| composition | zone-centre TO phonon [cm⁻¹], measured |
|---|---|
| AgCl (Fm-3m, NaCl type) | 106 |
| Si (neutron-irradiated) | 517 |
| LiCl | 191 |
| GaN (P63mc, wurtzite, A1, 298 K) | 533 |
| SrO (cubic) | 227 |
| NaI (film, 298 K) | 116 |
| Si (zone-centre optical phonon, first-order Raman peak) | 521 |
| InN (P63mc, film, wurtzite, E1, heteroepitaxial, residual stress) | 476 |
| InN (P63mc, film, 3e+18 carriers per cm³, wurtzite, E1, in the basal plane) | 477 |
| BaF2 (fluorite) | 184 |
| Si (film, P-doped polycrystalline film, PH3/SiH4 0.10%, partly amorphous, 298 K) | 517 |
| CdS0.015Se0.985 (A1, lower of two modes, along c) | 167 |
| LiI (Fm-3m, film, NaCl structure, 200 K) | 146 |
| NaCl (Fm-3m, NaCl type) | 166 |
| ZnS0.816Se0.184 (lower-frequency of two TO modes) | 216 |
| ZnO (film, hexagonal, A1) | 380 |
| Si (Fd-3m, diamond, top of optical band) | 517 |
| SiC (P63mc, wurtzite, A1) | 786 |
| ZnS (film, A1/E1 (TO), not resolved, weak peak) | 275 |
| GaN (P63mc, wurtzite, E1) | 555 |
| ZnSe (cubic) | 206 |
| BaF2 | 189 |
| AlN (P63mc, wurtzite, E1) | 667 |